Measurements on CrAl2S4 (Fd-3m, spinel) yield a density of 3.19 g/cm³.